The gap is 0.97 eV for Ag8SiSe6 and 2.3 eV for La2Se3.